compound, source, heat capacity [J/(mol K)]
"Re (P63/mmc, hcp, 273 to 293 K)", experimental, 25.41
Co (300 K), experimental, 24.6
"Fe (Armco iron, commercial purity)", experimental, 25.2
GaAs (F-43m), experimental, 50
"Cu(NO3)2(H2O)6 (P-1, 298.15 K)", experimental, 415
Fe (298 K), experimental, 26.8
NpO2 (298.15 K), experimental, 66.2
"As (gray arsenic, 298 K)", experimental, 24.64
Be (293 K), experimental, 15.9
YbCl3 (298 K), experimental, 95.3
GaP, experimental, 43.64
MoSi2 (298.15 K), experimental, 64.85
Os (291 K), experimental, 24
MnF3 (298 K), experimental, 91
LiNbO3 (300 K), experimental, 95.7
"LiNbO3 (R3c, near-stoichiometric composition, 298 K)", experimental, 96
"As2Te3 (C2/m, monoclinic, 298 K)", experimental, 127.93
SnO (298.15 K), experimental, 47.8
K2CuCl4(H2O)2 (292 to 323 K), experimental, 264
"Ru (from tabulated Cp(T) polynomial fit, 298 K)", experimental, 23.466
"TiO2 (I41/amd, anatase, 298.15 K)", experimental, 55.3
Tm (hexagonal), experimental, 27.03
As2S3 (amorphous), experimental, 112
"TiO2 (Pbca, brookite, 292 to 322 K)", experimental, 53.7